Experimental results

composition & method & bond length [Å] \\
\hline
AlPO4 (average P-O bond length, for P-O) & experiment & 1.516 \\
GdBa2Cu3O7 (Pmmm, orthorhombic, rare earth to O(3) bond, for Gd-O) & experiment & 2.405 \\
CsH (for Cs-H) & experiment & 3.2 \\
LiOH(H2O) (mean over LiO4 tetrahedron, for Li-O) & experiment & 1.97 \\
Ca3(VO4)2 (average over E2 tetrahedron, for V-O) & experiment & 1.7 \\
TbOBr (to four Br in same layer, for Tb-Br) & experiment & 3.21 \\
NH4Cl (Pm-3m, CsCl type, ammonium ion centre to Cl, 8-coordinate, for NH4-Cl) & experiment & 3.35 \\
KI (for K-I) & experiment & 3.538 \\
La0.7Sr0.2Na0.1MnO3 (R-3c, ceramic, rhombohedral perovskite, for Mn-O, 298 K) & experiment & 1.9498 \\
NiF2 (P42/mnm, rutile, four bonds to shared edges, for Ni-F) & experiment & 2.018 \\
Pr1.2Sr1.8Mn2O7 (polycrystal, in-plane Mn-O(3), for Mn-O, 298 K) & experiment & 1.925 \\
Tl2O3 (Ia-3, Tl2O3 type, for Tl-O) & experiment & 2.25 \\
NaBr (Fm-3m, rock-salt, for Na-Br) & experiment & 2.97 \\
LiMnO2 (Pmmn, orthorhombic, shorter 4 of 6 bonds, Jahn-Teller distorted, for Mn-O) & experiment & 1.89 \\
Mo6Se8 (R-3, rhombohedral, shortest intracluster distance, within Mo3 triangle, for Mo-Mo) & experiment & 2.688 \\
Ni2SiO4 (Fd-3m, spinel, mean over the polyhedron, for Ni-O) & experiment & 2.06 \\
Na3Cr(OH)6Mo6O18(H2O)8 (P-1, average of 6 Cr-O bonds, for Cr-O) & experiment & 1.976 \\
PtP2 (pyrite type, for P-P, 298 K) & experiment & 2.22 \\
Nb3Cl8 (P-3m1, within Nb3 cluster, for Nb-Nb) & experiment & 2.81 \\
BaTiO3 (P4mm, tetragonal, shortest Ti-O distance, for Ti-O) & experiment & 1.86 \\
CoSc3C4 (Immm, for C-C) & experiment & 1.46 \\
Zn4S(Be3Ge3O12) (helvite, for Zn-S) & experiment & 2.345 \\
CaYb2O4 (Pnma, CaFe2O4 type, for Yb-O) & experiment & 2.14 \\
Al9BaFe2 (P6/mmm, for Fe-Al) & experiment & 2.32 \\